Q: What pressure derivative of the bulk modulus has been measured for SiO2 (quartz)?
A: 6.2.

Q: What pressure derivative of the bulk modulus has been measured for BaTe (6-coordinate)?
A: 7.4.

Task: give the experimental result for Sb (isothermal, 298 K).
Answer: pressure derivative of the bulk modulus 4.282

Q: What pressure derivative of the bulk modulus has been measured for NaI (isothermal)?
A: 4.1.

Q: What pressure derivative of the bulk modulus has been measured for CaMgSi2O6 (C2/c, diopside, isothermal, 298 K)?
A: 4.5.

Task: give the experimental result for Zr2.86(N0.88O0.12)4 (I-43d, cubic, Th3P4 type, third-order Birch-Murnaghan fit, 298 K).
Answer: pressure derivative of the bulk modulus 4.4

Q: What pressure derivative of the bulk modulus has been measured for P (Pm-3m, powder, simple cubic, high-pressure phase, extrapolated to zero pressure)?
A: 2.1.

Task: give the experimental result for MgAl2O4 (Fd-3m, spinel, adiabatic).
Answer: pressure derivative of the bulk modulus 4.89

Q: What pressure derivative of the bulk modulus has been measured for BaS (6-coordinate)?
A: 5.5.

Q: What pressure derivative of the bulk modulus has been measured for Fe3O4 (Fd-3m, powder, spinel, isothermal, third-order Birch-Murnaghan fit, 298 K)?
A: 4.5.

Q: What pressure derivative of the bulk modulus has been measured for Sc?
A: 2.8.

Q: What pressure derivative of the bulk modulus has been measured for MgO (Fm-3m, rock salt, adiabatic modulus, isothermal pressure derivative, 300 K)?
A: 3.85.